HgI2 (red, approximate value) by measurement -> band gap 2.2 eV
CdTe by measurement -> band gap 1.6 eV
GaSb (F-43m, zincblende, direct, 4.2 K) by measurement -> band gap 0.82 eV
CdGeP2 (I-42d, chalcopyrite, 298 K) by measurement -> band gap 1.8 eV
In0.8Ga0.2As (on InP, 270 K) by measurement -> band gap 0.49 eV
ZrO2 (film) by measurement -> band gap 5.7 eV
Ag2CdGeS4 (orthorhombic) by measurement -> band gap 2.32 eV
CdIn2S4 (Fd-3m, spinel) by measurement -> band gap 2.3 eV
GaSb (0 K) by measurement -> band gap 0.78 eV
AlP (300 K) by measurement -> band gap 2.4 eV
Pb2Pd(SeO3)2Cl2 (monoclinic) by measurement -> band gap 1.96 eV
Si (extrapolated to 0 K, 0 K) by measurement -> band gap 1.21 eV
Si0.8Ge0.2 (film, epitaxial layer on Si(100)) by measurement -> band gap 1.0 eV
ZnTa2O6 by measurement -> band gap 4.36 eV
Nd2Pb4Se7 (cubic) by measurement -> band gap 1.11 eV
B (crystalline boron, electrical measurements) by measurement -> band gap 1.42 eV